compound, source, elastic constant C11 [GPa]
"LiNbO3 (trigonal, 298 K)", measured, 203